Experimental results

Experiment gives CaO (theoretical density) a density of 3.35 g/cm³.